Experimental results

composition, source, standard entropy [J/(mol K)]
"FeTiO3 (ilmenite, 298 K)", measured, 110
Dy6WO12 (298 K), measured, 536
"AlCl3 (monoclinic, 298.15 K)", measured, 111
"Zn3N2 (cubic, 298 K)", measured, 140
AuI (298 K), measured, 119
"Ca(OH)2 (portlandite, 298.15 K)", measured, 83
"Fe(OH)3 (precipitate, 298 K)", measured, 107
"CaSO4(H2O)0.5 (α, coarse-grained, 298 K)", measured, 130
Sr(NO3)2(H2O)4 (monoclinic), measured, 364
Ca2V2O7 (298 K), measured, 220
Pr(OH)3 (298 K), measured, 132
CoSO4, measured, 118
As2O3 (298 K), measured, 107
ZnO (298 K), measured, 44
"Sn (white, 298.15 K)", measured, 51
"S (rhombic α, 298 K)", measured, 32